Laboratory data

[experimental] Mo2B (tetragonal): density = 9.31 g/cm³
[experimental] K2SiF6 (Fm-3m, hieratite, observed): density = 2.668 g/cm³
[experimental] TiSi: density = 4.34 g/cm³
[experimental] Ca3Fe2Si3O12 (Ia-3d, andradite, garnet, 96 mol% andradite, 298 K): density = 3.836 g/cm³
[experimental] Al2.25Si0.75O4.875 (mullite (3:2), 293 K): density = 3.16 g/cm³
[experimental] Al2O3 (corundum (sapphire), pale red gem): density = 3.99 g/cm³
[experimental] FeO(OH) (γ, lepidocrocite): density = 3.85 g/cm³
[experimental] USi2 (α, tetragonal, theoretical density): density = 8.98 g/cm³
[experimental] Mn2NaSi3O8(OH) (serandite, specific gravity of mineral): density = 3.32 g/cm³
[experimental] CuCl2(H2O)2 (Pmna, eriochalcite, artificial crystals): density = 2.47 g/cm³
[experimental] Pd3Pb2Te2 (Pmmn, pašavaite, calculated from X-ray cell): density = 10.18 g/cm³
[experimental] Cd(CN)2 (298 K): density = 2.226 g/cm³
[experimental] Sb (at STP): density = 6.618 g/cm³
[experimental] GdCl3: density = 4.412 g/cm³
[experimental] Sr0.87Ti4(OH)2.26O1.74(SiO4)3(H2O)4 (P-43m, pharmacosiderite type, X-ray density, Sr-exchanged ivanyukite): density = 2.341 g/cm³
[experimental] SbI3 (red): density = 4.85 g/cm³